Experiments find that La0.95Zn0.05FeO3 (powder, orthoferrite, nominal composition) has a unit cell of a = 5.568 Å, b = 7.849 Å, c = 5.548 Å.